[experimental] CdTe (cubic, along [111], 293 K): transverse speed of sound = 1.46 km/s